In the laboratory, YMn4Al8 (I4/mmm, CeMn4Al8 type) shows a unit cell of a = 8.86 Å, c = 5.09 Å. In the laboratory, SrCeO3 (orthorhombic) shows a unit cell of a = 8.58 Å, b = 6.007 Å, c = 6.146 Å. According to lab measurements, Fe3(PO4)2(OH)2(H2O)6 (ferrostrunzite) has a unit cell of a = 10.23 Å, b = 9.77 Å, c = 7.37 Å. In the laboratory, SiO2 (coesite, unconventional setting, unique axis along c) shows a unit cell of a = 7.17 Å, b = 7.17 Å, c = 12.38 Å.